Measured properties

Ag0.3968Pd0.6032 (350 K) was studied experimentally, and its resistivity equals 42.3 μΩ cm.
As measured, NiAl3 (printed as conductivity, 298 K) is found to have a resistivity of 28.8 μΩ cm.
As measured, Sn0.99706Bi0.00294 (polycrystal, 290 K) is found to have a resistivity of 11.62 μΩ cm.
Ni (99.8% pure) was studied experimentally, and its resistivity equals 7.98 μΩ cm.
Fe79B16Si5 (amorphous, metallic glass 2605-3) was studied experimentally, and its resistivity equals 125 μΩ cm.
Pt0.647Ir0.353 (composition converted from weight percent) was studied experimentally, and its resistivity equals 36 μΩ cm.
As measured, Ru (300 K) is found to have a resistivity of 7.55 μΩ cm.
Pu0.973Ga0.027 (δ, 473 K) was studied experimentally, and its resistivity equals 107 μΩ cm.